Si3N4 (ceramic, sintered (SSN), 293 to 1273 K) | lab-measured | linear thermal expansion coefficient 3.3 10⁻⁶/K
Al (fcc) | lab-measured | linear thermal expansion coefficient 24 10⁻⁶/K
C (graphite, approximately constant over range, along c, 273 to 1073 K) | lab-measured | linear thermal expansion coefficient 28 10⁻⁶/K
ThO2 (1673 to 2243 K) | lab-measured | linear thermal expansion coefficient 12 10⁻⁶/K
Be2C (mean from room temperature to an upper limit between 540 and 980 C) | lab-measured | linear thermal expansion coefficient 10 10⁻⁶/K
Cr2O3 (ceramic, mean up to the stated temperature) | lab-measured | linear thermal expansion coefficient 8.8 10⁻⁶/K
Fe (1000 K) | lab-measured | linear thermal expansion coefficient 17 10⁻⁶/K
SiO2 (amorphous, silica fiber, 99.999 wt% SiO2) | lab-measured | linear thermal expansion coefficient 0.54 10⁻⁶/K